Values from experiment

Researchers measured TiO2 (at 589 nm, rutile, greatest principal value) and found that its refractive index is 2.9.
Researchers measured ThSiO4 (P21/c, at 589 nm, huttonite, least principal value) and found that its refractive index is 1.898.
When NiFe2O4 (at 589 nm, trevorite, cubic) is measured, the refractive index is 2.3.
When ZrSiO4 (at 589 nm, greatest principal value) is measured, the refractive index is 1.984.
When ZnGeP2 (along c) is measured, the refractive index is 3.15.
Researchers measured Fe3(PO4)2(H2O)8 (at 589 nm, vivianite, middle principal value) and found that its refractive index is 1.6.
Researchers measured PbZnSiO4 (Pna21, at 589 nm, larsenite, middle principal value) and found that its refractive index is 1.95.
When Al2O3 (corundum, ruby) is measured, the refractive index is 1.77.